[experimental] Er5S7 (monoclinic): unit cell = a = 12.63 Å, b = 3.77 Å, c = 11.47 Å
[experimental] VI3 (R-3): unit cell = a = 6.919 Å, c = 19.91 Å